Values from experiment

[experimental] Al2Au (fcc): melting point = 1334 K
[experimental] CoO (cubic): melting point = 2083 K
[experimental] HgIn2Te4 (defect chalcopyrite structure uncertain): melting point = 980 K
[experimental] CdSe: melting point = 1530 K